Values from experiment

In the laboratory, KAlSi3O8 (P-1, microcline, from X-ray cell) shows a density of 2.567 g/cm³.

In the laboratory, MgAl2O4 (spinel, 298 K) shows a density of 3.6193 g/cm³.